Measured properties

Q: What static permittivity has been measured for Ca4BaTa2TiO12 (ceramic, at 3.9 GHz)?
A: 43.

Q: What static permittivity has been measured for Hf0.008Zr0.992TiO4 (ceramic, low-temperature form, at 7.94 MHz, 98% dense)?
A: 39.

Task: give the experimental result for SrTiO3 (ceramic, paraelectric phase, at service temperature, approximate).
Answer: static permittivity 250

Task: give the experimental result for La0.09Zr0.91O2 (film, at 100 Hz, strong dielectric relaxation, annealed at 900 C, oxygen slightly deficient).
Answer: static permittivity 39

Task: give the experimental result for SmTiNbO6 (Pnma, ceramic, aeschynite, at microwave frequency).
Answer: static permittivity 45

Task: give the experimental result for BaTiO3 (ceramic, poled ceramic, along poling axis, constant strain (clamped)).
Answer: static permittivity 1260

Q: What static permittivity has been measured for Pb(Zr0.4Ti0.6)O3 (film, epitaxial film on SrTiO3 (100), zero DC bias, 17 kHz, along c)?
A: 170.

Q: What static permittivity has been measured for NaCl (rock salt)?
A: 6.1.

Task: give the experimental result for K2HPO4 (at 2 MHz).
Answer: static permittivity 9.1

Q: What static permittivity has been measured for CsBr (Pm-3m, CsCl structure, 500 Hz to 20 MHz, 300 K)?
A: 6.7.

Task: give the experimental result for CuGaS2 (along c).
Answer: static permittivity 10

Q: What static permittivity has been measured for TiO2 (P42/mnm, rutile, along c)?
A: 167.